Experimental results

SiC (F-43m, 3C, H2 centre, neutron irradiated, tentative assignment, for Si antisite) | experimental | defect level above the valence band 0.24 eV
GaAs (hole trap HD1, plastically deformed, p-type, for dislocation) | experimental | defect level above the valence band 0.37 eV
Si (acceptor, X centre (acceptor-carbon complex), for Tl-C complex) | experimental | defect level above the valence band 0.18 eV
TiO2 (acceptor, quadruply ionised vacancy, for Ti vacancy) | experimental | defect level above the valence band 1.15 eV